Band gap
- cobalt triphosphide: 0.43 eV
- dicalcium diphosphate (Ca₂P₂O₇): 8.3 eV